{"formula": "SmCo2B2", "source": "measured", "magnetic order": "antiferromagnetic"}
{"formula": "Fe2.4Ti0.6O4 (Fd-3m, titanomagnetite, inverse spinel)", "source": "measured", "magnetic order": "ferrimagnetic"}
{"formula": "GdNi (Cmcm, CrB type)", "source": "measured", "magnetic order": "ferromagnetic"}
{"formula": "Mn2.9Sn0.1O4 (I41/amd, hausmannite type)", "source": "measured", "magnetic order": "ferrimagnetic"}
{"formula": "Co2TiAl", "source": "measured", "magnetic order": "ferromagnetic"}
{"formula": "YNiO3 (perovskite)", "source": "measured", "magnetic order": "antiferromagnetic"}
{"formula": "FeF2 (P42/mnm, rutile, spins along c)", "source": "measured", "magnetic order": "antiferromagnetic"}
{"formula": "FeCl2 (ferromagnetic planes stacked antiferromagnetically along c)", "source": "measured", "magnetic order": "antiferromagnetic"}
{"formula": "Er2O2Bi (polycrystal)", "source": "measured", "magnetic order": "antiferromagnetic"}
{"formula": "PrBa2Cu3O7 (rare-earth sublattice, for Pr)", "source": "measured", "magnetic order": "antiferromagnetic"}
{"formula": "Ni2.19Mn0.81Ga", "source": "measured", "magnetic order": "ferromagnetic"}
{"formula": "RbCoCl3 (P63/mmc)", "source": "measured", "magnetic order": "antiferromagnetic"}
{"formula": "FeTe1.5 (NiAs type)", "source": "measured", "magnetic order": "antiferromagnetic"}
{"formula": "Ga0.965Mn0.035As (film, zincblende)", "source": "measured", "magnetic order": "ferromagnetic"}
{"formula": "NdOFeAs", "source": "measured", "magnetic order": "antiferromagnetic"}
{"formula": "Nd2NaOsO6 (P21/c, monoclinic double perovskite)", "source": "measured", "magnetic order": "antiferromagnetic"}
{"formula": "HoGa (powder, orthorhombic, moments along c below Curie temperature, canted away from c below about 20 K)", "source": "measured", "magnetic order": "ferromagnetic"}
{"formula": "CsMnF3 (P63/mmc, hexagonal)", "source": "measured", "magnetic order": "antiferromagnetic"}
{"formula": "CeAl2", "source": "measured", "magnetic order": "antiferromagnetic"}
{"formula": "EuTe (AF-II, two-sublattice spin superstructure along [111])", "source": "measured", "magnetic order": "antiferromagnetic"}
{"formula": "Y3Fe62B14 (Im-3m, metastable phase)", "source": "measured", "magnetic order": "ferromagnetic"}
{"formula": "DyCuAl (Fe2P type)", "source": "measured", "magnetic order": "ferromagnetic"}
{"formula": "Co80Cr20 (film)", "source": "measured", "magnetic order": "ferromagnetic"}
{"formula": "LuFe2", "source": "measured", "magnetic order": "ferromagnetic"}
{"formula": "Ce0.6La0.4Ru2Si2", "source": "measured", "magnetic order": "antiferromagnetic"}
{"formula": "Pr2Cu2Mg (P4/mbm, Mo2FeB2 type)", "source": "measured", "magnetic order": "ferromagnetic"}
{"formula": "Fe5SiB2 (I4/mcm, Mo5SiB2 type (T2 phase))", "source": "measured", "magnetic order": "ferromagnetic"}
{"formula": "NiFe2O4 (inverse spinel)", "source": "measured", "magnetic order": "ferrimagnetic"}
{"formula": "CrF3 (with weak ferromagnetism)", "source": "measured", "magnetic order": "antiferromagnetic"}
{"formula": "GdBa2Cu3O7 (oxygen content 7-delta)", "source": "measured", "magnetic order": "antiferromagnetic"}
{"formula": "MnO (type II fcc order)", "source": "measured", "magnetic order": "antiferromagnetic"}
{"formula": "Pr0.67Sr0.33Mn0.9Fe0.1O3 (Pnma, polycrystal, orthorhombic perovskite)", "source": "measured", "magnetic order": "ferromagnetic"}